## Na1.5(H3O)0.5Fe10ZnO17(H2O)0.3 (R-3m, β"-alumina type)
Lab-measured results
unit cell: a = 5.94 Å, c = 35.731 Å

## Sr10(P0.90Mn0.10O4)6F2 (P63/m, apatite)
Lab-measured results
unit cell: a = 9.736 Å, c = 7.301 Å

## NH4Ca(PO3)3 (P-6c2, powder, benitoite type)
Lab-measured results
unit cell: a = 6.887 Å, c = 10.448 Å

## YBaLaNiCu2O7 (powder, tetragonal, nominal oxygen content, 7±δ; minor impurity phase present)
Lab-measured results
unit cell: a = 3.858 Å, c = 11.574 Å

## Be4TeO7 (F-43m, powder, cubic)
Lab-measured results
unit cell: a = 7.577 Å

## LaRhMg (LaNiAl type)
Lab-measured results
unit cell: a = 7.601 Å, b = 4.199 Å, c = 17.026 Å

## LiTm(SO4)2 (β, 298 K)
Lab-measured results
unit cell: a = 12.62 Å, b = 9.07 Å, c = 9.18 Å

## NbS2Cl2 (NbS2Cl2 type, monoclinic, F2/m setting, Z = 8)
Lab-measured results
unit cell: c = 6.301 Å

## Pd (Fm-3m, fcc, 293 K)
Lab-measured results
unit cell: a = 3.882 Å

## (NH4)2Ce(NO3)6 (monoclinic, P21/n setting)
Lab-measured results
unit cell: a = 13.061 Å, b = 6.842 Å, c = 8.183 Å

## InP (cubic)
Lab-measured results
unit cell: a = 5.86 Å

## CaHoO2.5 (monoclinic)
Lab-measured results
unit cell: a = 6.566 Å, b = 3.567 Å, c = 5.894 Å

## Th0.5Y0.5O1.75 (Fm-3m, fluorite, limiting solid solution, anion vacancies)
Lab-measured results
unit cell: a = 5.558 Å

## Tb2Ru2O7 (Fd-3m, pyrochlore)
Lab-measured results
unit cell: a = 10.2 Å

## BaI2 (PbCl2 type, normal-pressure form, Pbnm setting)
Lab-measured results
unit cell: a = 10.685 Å, b = 8.904 Å, c = 5.298 Å

## Si3N4 (α, wool)
Lab-measured results
unit cell: a = 7.752 Å, c = 5.62 Å